Experimental results

LiTaO3 was studied experimentally, and its piezoelectric coefficient e22 equals 2 C/m².

Li2SO4(H2O) (Y-cut, thickness mode) was studied experimentally, and its piezoelectric coefficient e22 equals 0.66 C/m².